composition	unit cell (measured)
Ni0.2Zn0.8Al2O4 (Fd-3m, spinel, quenched from 1473 K)	a = 8.081 Å
LaMg2Ni9 (R-3m, PuNi3 type)	a = 4.938 Å, c = 23.836 Å
Ba7.91Ga15.93Sn30.07 (I-43m, type-VIII clathrate, p-type, Ga flux, 300 K)	a = 11.59 Å
CoAs2 (monoclinic)	a = 5.049 Å, b = 5.872 Å, c = 3.127 Å
ErBa2Cu3O7 (orthorhombic 123)	c = 11.639 Å
PrCd11 (Pm-3m, BaHg11 type)	a = 9.306 Å
HgIn2Te4 (I-4)	a = 6.18 Å, c = 12.3 Å
Li3As (P63/mmc, Na3As type)	a = 4.387 Å, c = 7.81 Å
Al2SiO5 (andalusite)	a = 7.794 Å, b = 7.899 Å, c = 5.559 Å
Cu0.903Zn0.097 (polycrystal, coarse-grained initial state)	a = 3.639 Å
LiMnCrF6 (trigonal)	a = 8.658 Å, c = 4.727 Å
YMnO3 (orthorhombic perovskite (high-pressure phase), quenched from high pressure)	a = 5.24 Å
ErZn (Pm-3m, CsCl type, 298 K)	a = 3.532 Å
RbCsMn2(BeF4)3 (P213, langbeinite type)	a = 10.327 Å
GdMnO3 (orthorhombic)	a = 5.313 Å
K3B3O6 (R-3c, F5_13 type)	a = 12.79 Å, c = 7.33 Å
Rb3Bi (P63/mmc, Na3As type, low-temperature phase, below 503 K)	a = 6.42 Å, c = 11.46 Å
CsH (Fm-3m, B1)	a = 6.389 Å
Y2Ba4Cu7O15 (247, orthorhombic)	a = 3.85 Å, b = 3.87 Å, c = 50.29 Å
GaN (film, nearly relaxed epilayer on sapphire, slight residual strain)	a = 3.19 Å, c = 5.187 Å
Cu1.36Te (film, tetragonal γI)	a = 3.98 Å, c = 6.12 Å
La2CuO4.05 (tetragonal, nearly tetragonal, high-pressure oxygen synthesis, oxygen content by iodometric titration)	c = 13.195 Å
BaCO3 (witherite)	b = 8.85 Å
Gd2SiO5 (monoclinic)	a = 9.111 Å
Cu9S5 (low-temperature digenite, pseudocubic cell)	a = 5.56 Å
MnP4O11 (P21/n polymorph, unique axis c, gamma 97.30 deg)	a = 8.608 Å, b = 8.597 Å, c = 12.464 Å
Cd3Pb3TeP2O14 (polycrystal, trigonal)	a = 8.559 Å, c = 5.459 Å
BaSnS2 (orthorhombic)	a = 12 Å, b = 8.381 Å, c = 4.606 Å
CsTbP2O7	a = 7.906 Å, b = 11.047 Å, c = 8.814 Å
Rb2Sn2S8 (β, orthorhombic)	a = 9.987 Å, b = 19.635 Å, c = 13.747 Å
PbAl2Si2O8 (disordered celsian, 298 K)	a = 8.412 Å, b = 13.053 Å, c = 7.172 Å
MoC (P-6m2, B_h)	a = 2.903 Å, c = 2.82 Å